Experimental results

| compound | unit cell, lab-measured |
|---|---|
| Al2SiO5 (andalusite) | a = 7.78 Å, b = 7.92 Å, c = 5.57 Å |
| RbF (cubic) | a = 5.651 Å |